composition & method & unit cell \\
\hline
RbH2PO4 (at the phase transition temperature, 147 K) & experiment & a = 7.586 Å, c = 7.25 Å \\
B2Cl4 (orthorhombic) & experiment & a = 11.9 Å, b = 6.281 Å, c = 7.69 Å \\
Co5Te6 (B8-C6 (NiAs-CdI2 type), 54.55 at.% Te) & experiment & a = 3.894 Å, c = 5.376 Å \\
CaMgUO2(CO3)3(H2O)12 (swartzite) & experiment & a = 11.08 Å, b = 14.634 Å, c = 6.439 Å \\